Experimental results

According to lab measurements, BaFe12O19 (P63/mmc, magnetoplumbite, octahedral Fe(5)-O(5), for Fe-O) has a bond length of 1.928 Å. According to lab measurements, KSnOPO4 (shortest bond, Sn1 site (Sn1-OS2), for Sn-O) has a bond length of 1.975 Å. In the laboratory, KPO2F2 (Pnma, BaSO4 type, F(2) site, for P-F) shows a bond length of 1.551 Å. In the laboratory, H2O (P63/mmc, ice Ih, hydrogen-bonded O...O distance, three neighbours off the c axis, for O-O) shows a bond length of 2.765 Å. In the laboratory, SrFe2P2 (I4/mmm, ThCr2Si2 type, for Sr-P) shows a bond length of 3.2 Å. In the laboratory, UO2F2 (for U-F) shows a bond length of 2.43 Å. According to lab measurements, CaNb2O6 (Pbcn, orthorhombic, shortest of several, for Ca-O) has a bond length of 2.319 Å. According to lab measurements, NbSe3 (Se-Se pair in chain with intermediate pair, for Se-Se) has a bond length of 2.48 Å. According to lab measurements, Ba(ClO3)2(H2O) (for Cl-O) has a bond length of 1.485 Å. In the laboratory, FeO (for Fe-O) shows a bond length of 2.12 Å. In the laboratory, Mn5O8 (Mn4+(1) site, octahedral, shortest bond, for Mn-O) shows a bond length of 1.853 Å. According to lab measurements, Mg2SiO4 (forsterite (α, olivine), shortest at M1 site, for Mg-O) has a bond length of 2.074 Å. In the laboratory, Li7Sn2 (Cmmm, Ge2Li7 type, shortest, for Li-Sn) shows a bond length of 2.81 Å. According to lab measurements, Ir (Fm-3m, fcc, for Ir-Ir) has a bond length of 2.713 Å. According to lab measurements, Br2 (solid, intramolecular bond in the solid, for Br-Br, 170 K) has a bond length of 2.289 Å. According to lab measurements, Na1.67Mg0.67Al10.33O17 (β″-alumina, Al(3)-O(3), octahedral site, for Al-O) has a bond length of 1.848 Å. According to lab measurements, AgO (film, Ag+ site, linear twofold, oxygen-deficient anodic film, for Ag-O) has a bond length of 2.2 Å. According to lab measurements, FeTiO3 (R-3, ilmenite, shorter of two Ti-O distances, for Ti-O) has a bond length of 1.877 Å. According to lab measurements, CoNb3S6 (P6322, ordered 2s-NbS2 type, for Co-S) has a bond length of 2.38 Å. According to lab measurements, LaMnO3 (Pnma, perovskite, Mn-O2, longer, Jahn-Teller distorted, for Mn-O) has a bond length of 2.18 Å. According to lab measurements, LiGaO2 (natural (wurtzite-derived), average of four bonds, experimental crystal structure, for Ga-O) has a bond length of 1.839 Å. According to lab measurements, Cr3B4 (Immm, orthorhombic Cr3B4 type, for Cr-B) has a bond length of 2.17 Å. In the laboratory, Ag (for Ag-Ag) shows a bond length of 2.9 Å. According to lab measurements, W (Pm-3n, β, A15, for W-W, 293 K) has a bond length of 2.524 Å.